Experimental results

[experimental] Bi (trigonal, 295 K): elastic constant C44 = 11 GPa
[experimental] CdF2 (Fm-3m, fluorite, 295 K): elastic constant C44 = 22 GPa
[experimental] KBr (293 K): elastic constant C44 = 5 GPa
[experimental] BaSO4 (barite, 298 K): elastic constant C44 = 12 GPa
[experimental] NaCN (γ): elastic constant C44 = 0.33 GPa
[experimental] Ba2Si2TiO8 (fresnoite, constant electric field, 298 K): elastic constant C44 = 33 GPa
[experimental] Ti (hexagonal, 293 K): elastic constant C44 = 47 GPa
[experimental] MgAl2O4 (cubic): elastic constant C44 = 153 GPa
[experimental] Mg1.7Fe0.22H0.16SiO4 (ringwoodite (γ, spinel), hydrous, about 1 wt.% H2O, 298 K): elastic constant C44 = 112 GPa
[experimental] LiF (Fm-3m, rock-salt, 293 K): elastic constant C44 = 63 GPa
[experimental] Cu (fcc, 298 K): elastic constant C44 = 75 GPa
[experimental] HgSe (F-43m, zinc blende, 292 K): elastic constant C44 = 23 GPa
[experimental] Te (293 K): elastic constant C44 = 34 GPa
[experimental] GaP: elastic constant C44 = 71 GPa
[experimental] RbF (Fm-3m, rocksalt): elastic constant C44 = 9.2 GPa
[experimental] EuB6 (200 K): elastic constant C44 = 60 GPa
[experimental] BaF2 (Fm-3m, frankdicksonite, 298 K): elastic constant C44 = 25 GPa
[experimental] CdIn2S4 (spinel, 300 K): elastic constant C44 = 26 GPa
[experimental] Ge (diamond structure, 298 K): elastic constant C44 = 68 GPa
[experimental] Fe (373 K): elastic constant C44 = 114 GPa
[experimental] CaAl2Si2O8 (anorthite, treated as monoclinic, 298 K): elastic constant C44 = 24 GPa
[experimental] Mo (Im-3m, bcc, 300 K): elastic constant C44 = 109 GPa
[experimental] Si (300 K): elastic constant C44 = 80 GPa
[experimental] V2O3 (273 K): elastic constant C44 = 80 GPa